{"formula": "ZnTi1.5O4 (Fd-3m, spinel)", "source": "experimental", "density [g/cm³]": 4.52}
{"formula": "K2SO4 (arcanite, listed as specific gravity)", "source": "experimental", "density [g/cm³]": 2.662}